Laboratory data

Measurements on Si3N4 (ceramic, 293 K) yield a Young's modulus of 310 GPa.

Measurements on SiO2 (amorphous, fused quartz) yield a Young's modulus of 72.5 GPa.

By experiment, one obtains for Rh a Young's modulus of 378.7 GPa.

By experiment, one obtains for Th (Fm-3m, fcc) a Young's modulus of 73.4 GPa.